Measured properties

Measurements on K2BaThO4 (Fm-3m, disordered NaCl type, experimental density) yield a density of 5.43 g/cm³. By experiment, one obtains for Y a density of 4.457 g/cm³. By experiment, one obtains for CaMn(SiO3)2 (P-1, bustamite, 298 K) a density of 3.326 g/cm³. Measurements on Nb2O5 (P2, H, 298 K) yield a density of 4.55 g/cm³. Measurements on Al5C3N (P63mc, X-ray density) yield a density of 3.039 g/cm³. Measurements on MgAl2O4 (Fd-3m, spinel) yield a density of 3.588 g/cm³. By experiment, one obtains for MnCO3 (hexagonal, 298 K) a density of 3.7 g/cm³. Measurements on (NH4)2Mg2(SO4)3 (P213, efremovite, from X-ray cell) yield a density of 2.52 g/cm³. Measurements on NiTeSe (P-3m1, kitkaite, measured density, natural mineral) yield a density of 7.19 g/cm³. Measurements on MgSO4(H2O) (C2/c, kieserite) yield a density of 2.571 g/cm³. Measurements on Sn2P2S6 (298 K) yield a density of 3.54 g/cm³. Measurements on BaCa12(SiO4)4(PO4)2F2O (ariegilatite, X-ray density, from structure and mean measured composition) yield a density of 3.329 g/cm³. By experiment, one obtains for MgCu2 (80 K) a density of 5.8317 g/cm³. Measurements on BaMnO4 (Pnma) yield a density of 4.851 g/cm³. By experiment, one obtains for Mg0.4Fe1.6SiO4 (Pnma, olivine, natural mineral, specific gravity) a density of 4.15 g/cm³. Measurements on Sc2Be3Si6O18 (bazzite) yield a density of 2.8 g/cm³. By experiment, one obtains for FeTeO3(OH)(H2O) (P21/c, sonoraite, measured specific gravity) a density of 3.95 g/cm³. By experiment, one obtains for CaO (cubic) a density of 3.352 g/cm³. By experiment, one obtains for TlGaSn2Se6 (trigonal) a density of 5.6301 g/cm³. Measurements on CaZn2Si2O7(H2O) (Ama2, junitoite) yield a density of 3.5 g/cm³. By experiment, one obtains for BaMn2Fe16O27 (W-type hexagonal ferrite) a density of 5.31 g/cm³. Measurements on NiSb (P63/mmc, breithauptite, calculated from X-ray cell) yield a density of 8.629 g/cm³. Measurements on Co3(AsO4)2(H2O)8 (erythrite, specific gravity) yield a density of 3.06 g/cm³. Measurements on CePO4 (monazite) yield a density of 5.2 g/cm³.